Measurements on Mg2Si2O6 (enstatite, orthorhombic) yield a unit cell of a = 18.22 Å, b = 8.81 Å, c = 5.21 Å.
By experiment, one obtains for Ag4Pb4Sb12S24 (andorite IV (quatrandorite), monoclinic) a unit cell of a = 19.169 Å, b = 17.16 Å, c = 13.042 Å.
By experiment, one obtains for Co(VO3)2(H2O)4 a unit cell of a = 13.04 Å, b = 9.929 Å, c = 6.928 Å.
Measurements on MnBi (polycrystal, LTP (low-temperature phase), hexagonal, annealed melt-spun ribbon, 298 K) yield a unit cell of a = 4.285 Å, c = 6.123 Å.
By experiment, one obtains for Tc5C (fcc carbide, approximate composition, 16.2 at.% C alloy annealed at 800 C) a unit cell of a = 3.968 Å.
By experiment, one obtains for MnSeI2 (powder, cubic) a unit cell of a = 6.54 Å.
Measurements on CaCe(CO3)2F (synchysite-(Ce), trigonal) yield a unit cell of a = 7.12 Å.
Measurements on Fe4Al18Si8O46(OH)2 (staurolite, idealised formula, some cation sites partially occupied) yield a unit cell of a = 7.871 Å, b = 16.62 Å, c = 5.656 Å.
Measurements on Pb2Fe2Si2O9 (melanotekite) yield a unit cell of a = 6.97 Å, b = 11 Å.
By experiment, one obtains for PbMnO2.75 (powder, monoclinic perovskite-related) a unit cell of a = 32.232 Å, b = 3.831 Å, c = 35.671 Å.
Measurements on GdCoB4 (298 K) yield a unit cell of a = 5.887 Å.
Measurements on Na2O2(H2O)8 (monoclinic) yield a unit cell of a = 13.49 Å, b = 6.45 Å, c = 11.4 Å.
Measurements on Au5CuZn2 (orthorhombic) yield a unit cell of a = 3.873 Å, b = 3.954 Å, c = 4.064 Å.
Measurements on Cu(UO2)2(SiO3)2(OH)2(H2O)5 (cuprosklodowskite) yield a unit cell of a = 9.21 Å, b = 6.63 Å, c = 7.06 Å.
Measurements on Li0.02(K0.55Na0.45)0.98NbO3 (ceramic, orthorhombic perovskite, with 0.5 wt% ZnO sintering aid, Bmm2 setting) yield a unit cell of a = 5.672 Å, b = 3.943 Å, c = 5.64 Å.
By experiment, one obtains for (NH4)3H(SO4)2 (II, 298 K) a unit cell of a = 10.153 Å, b = 5.854 Å, c = 15.41 Å.